Values from experiment

As measured, SiO2 (low quartz (β-quartz in source's naming), in the basal plane, 343 K) is found to have a thermal conductivity of 5.41 W/(m K).

C (diamond, type I, gem quality, high purity, 300 K) was studied experimentally, and its thermal conductivity equals 900 W/(m K).

Si3N4 (ceramic, pressureless sintered) was studied experimentally, and its thermal conductivity equals 15.5 W/(m K).

As measured, Gd (194 K) is found to have a thermal conductivity of 13 W/(m K).

KGd(WO4)2 (C2/c, undoped, along g (optical indicatrix axis)) was studied experimentally, and its thermal conductivity equals 3.5 W/(m K).

Cu0.893Ni0.107 (composition converted from weight %, 373.15 K) was studied experimentally, and its thermal conductivity equals 75.6 W/(m K).

UO2 (Fm-3m, CaF2 type, 1273 K) was studied experimentally, and its thermal conductivity equals 2.9 W/(m K).

As measured, NaCl (polycrystal, hot forged, 300 K) is found to have a thermal conductivity of 6.5 W/(m K).